Experimental results

| compound | Schottky defect formation energy [eV], experimental |
|---|---|
| LiBr (Fm-3m, NaCl structure) | 1.8 |
| KBr (per vacancy pair) | 2.4 |
| NaCl | 2.4 |
| CsBr (Pm-3m, CsCl structure) | 2 |
| KBr (Fm-3m, NaCl structure) | 2.5 |
| KF | 2.7 |